Experimental results

Researchers measured Pr (standard enthalpy of atomisation) and found that its cohesive energy is 355.6 kJ/mol.
Researchers measured Be (atomisation enthalpy at 298 K, 298 K) and found that its cohesive energy is 324 kJ/mol.